Reported measurements

Q: What thermal conductivity has been measured for SiO2 (amorphous, film, LPCVD, 470 nm thick, 2000 kg/m3, 300 K)?
A: 0.99 W/(m K).

Q: What thermal conductivity has been measured for Si3N4 (ceramic, pressureless sintered, density 3.08 g/cm3)?
A: 29.3 W/(m K).

Q: What thermal conductivity has been measured for BN (film, hexagonal, 11 layers thick, in the basal plane, 298 K)?
A: 360 W/(m K).

Q: What thermal conductivity has been measured for KI (polycrystal, pressed at 8,000 atm, 273 K)?
A: 2.9 W/(m K).

Task: give the experimental result for Cu (fcc, 293 K).
Answer: thermal conductivity 395 W/(m K)

Q: What thermal conductivity has been measured for Be2C (ceramic, pressed and sintered, in argon, 900 K)?
A: 18 W/(m K).

Task: give the experimental result for C (polycrystal, diamond, artificial polycrystalline diamond).
Answer: thermal conductivity 1600 W/(m K)

Task: give the experimental result for Al2O3 (ceramic, 99.5% purity).
Answer: thermal conductivity 25.1 W/(m K)